Laboratory data

compound, source, elastic constant C22 [GPa]
"Mg1.84Fe0.16SiO4 (olivine, 298 K)", lab-measured, 192
"NaAlSi2O6 (jadeite, 298 K)", lab-measured, 253
Mg0.84Fe0.16SiO3 (orthorhombic), lab-measured, 165
HIO3 (293 K), lab-measured, 54